Laboratory data

## MnTiO3 (R-3, trigonal)
Experimental results
Curie-Weiss temperature: -219 K

## ErRh2Si2
Experimental results
Curie-Weiss temperature: -2 K

## MnCr2S4 (spinel, linear extrapolation of inverse susceptibility up to 800 K)
Experimental results
Curie-Weiss temperature: -27 K

## NdMg (Pm-3m, cubic)
Experimental results
Curie-Weiss temperature: -11 K